{"formula": "Ba2FeMoO6 (I4/mmm, tetragonal double perovskite, at room temperature, far below saturation value, for Fe, 290 K)", "source": "experimental", "ordered moment [μB]": 0.38}
{"formula": "KMnCl3 (Pnma, β, spiral magnetic structure, for Mn)", "source": "experimental", "ordered moment [μB]": 3.8}
{"formula": "UCu2Ge2 (I4/mmm, ThCr2Si2 type, for U)", "source": "experimental", "ordered moment [μB]": 1.6}
{"formula": "KFeSe2 (C2/c, moment perpendicular to chain, for Fe)", "source": "experimental", "ordered moment [μB]": 3}
{"formula": "HoOs2Si2 (for Ho)", "source": "experimental", "ordered moment [μB]": 9.9}
{"formula": "Th2Fe17 (9d site, for Fe, 85 K)", "source": "experimental", "ordered moment [μB]": 2.1}
{"formula": "CrAs (Pnma, for Cr, 77 K)", "source": "experimental", "ordered moment [μB]": 2}
{"formula": "UGeS (for U, along c, 4 K)", "source": "experimental", "ordered moment [μB]": 1.3}
{"formula": "Mn (I-43m, α-Mn, second of four inequivalent Mn sites, for Mn)", "source": "experimental", "ordered moment [μB]": 1.8}
{"formula": "Fe0.257Ni0.743 (fcc, for Fe)", "source": "experimental", "ordered moment [μB]": 2.9}
{"formula": "Sr2CuO2Cl2 (tetragonal, well below Neel temperature, for Cu)", "source": "experimental", "ordered moment [μB]": 0.34}
{"formula": "PuP (powder, for Pu)", "source": "experimental", "ordered moment [μB]": 0.77}